Task: give the experimental result for AsI3 (hexagonal).
Answer: melting point 414.05 K